When Bi0.36Pb0.64Sc0.36Ti0.64O3 (perovskite, morphotropic phase boundary composition) is measured, the ferroelectric Curie temperature is 450 °C. Researchers measured PbIn0.14Mg0.1333Nb0.4067Ti0.32O3 (ceramic, <001> textured 97%, contains 5% BaTiO3 templates) and found that its ferroelectric Curie temperature is 200 °C. Researchers measured LiTaO3 (grown from stoichiometric melt, approximate) and found that its ferroelectric Curie temperature is 620 °C. Researchers measured Ba0.94Ca0.06Ti0.9Sn0.1O3 (ceramic, R-O-T phase boundary) and found that its ferroelectric Curie temperature is 50 °C. When LiTaO3 (grown from stoichiometric melt) is measured, the ferroelectric Curie temperature is 618 °C. Researchers measured Pb(Zr0.52Ti0.48)O3 (ceramic) and found that its ferroelectric Curie temperature is 383.5 °C. When LiTaO3 (LiNbO3 type) is measured, the ferroelectric Curie temperature is 660 °C. Researchers measured Pb0.99Mo0.01Zr0.62Ti0.37O3 (ceramic, sintered in oxygen) and found that its ferroelectric Curie temperature is 376 °C. Researchers measured (Pb(Mg0.3333Nb0.6667)O3)0.68(PbTiO3)0.32 (tetragonal to cubic) and found that its ferroelectric Curie temperature is 150 °C. Researchers measured CaBi4Ti4O15 (ceramic, Aurivillius, orthorhombic, at 1 MHz, 93.4% dense) and found that its ferroelectric Curie temperature is 774 °C. When Pb(Zr0.525Ti0.472Fe0.003)O3 (ceramic) is measured, the ferroelectric Curie temperature is 300 °C. Researchers measured Sr4KLiNb10O30 (tetragonal tungsten bronze) and found that its ferroelectric Curie temperature is 145 °C. When LiTaO3 (LiNbO3 type) is measured, the ferroelectric Curie temperature is 620 °C. When BaTiO3 (perovskite, cubic to tetragonal) is measured, the ferroelectric Curie temperature is 120 °C. When BaBi2Ta2O9 is measured, the ferroelectric Curie temperature is 110 °C. Researchers measured Bi2NbO5F (layer perovskite-like) and found that its ferroelectric Curie temperature is 30 °C. When Mg3B7O13Cl (boracite) is measured, the ferroelectric Curie temperature is 265 °C. Researchers measured PbZr0.62Ti0.38O3 (ceramic, sintered in air) and found that its ferroelectric Curie temperature is 368 °C. When Ba4Gd2Fe2Nb8O30 (tungsten bronze type, approximate) is measured, the ferroelectric Curie temperature is 130 °C. When BaTiO3 (ceramic) is measured, the ferroelectric Curie temperature is 123 °C. Researchers measured (KNbO3)0.19(LiNbO3)0.227(BaNb2O6)0.583 (TPTB (tungsten bronze type)) and found that its ferroelectric Curie temperature is 493 °C. Researchers measured CaB3O4(OH)3(H2O) (P21/c, colemanite) and found that its ferroelectric Curie temperature is -6 °C. Researchers measured BaTiO3 (ceramic, doped with 0.3 mol% La) and found that its ferroelectric Curie temperature is 111 °C. When Ba0.85Ca0.15Ti0.9Hf0.1O3 (ceramic, rhombohedral-tetragonal phase boundary) is measured, the ferroelectric Curie temperature is 80 °C. When Bi4Ti3O12 (bismuth layered perovskite) is measured, the ferroelectric Curie temperature is 675 °C. When Sr4Yb2Fe2Nb8O30 (tungsten bronze type, approximate) is measured, the ferroelectric Curie temperature is 10 °C. When LiNbO3 (MgO-doped near-stoichiometric, Li:Nb:Mg 48.8:50.2:1.0) is measured, the ferroelectric Curie temperature is 1213 °C. When BaTiO3 (perovskite, cubic-tetragonal transition, approximate) is measured, the ferroelectric Curie temperature is 128 °C. Researchers measured Bi2NbO5F (Aurivillius (m = 1)) and found that its ferroelectric Curie temperature is 30 °C. Researchers measured Pb(Co0.33Ta0.67)O3 and found that its ferroelectric Curie temperature is -140 °C. When K0.5Bi0.5TiO3 (ceramic, tetragonal perovskite, relaxor, permittivity maximum at 100 kHz, undoped) is measured, the ferroelectric Curie temperature is 374 °C. Researchers measured SbSI (approximate) and found that its ferroelectric Curie temperature is 15.7 °C.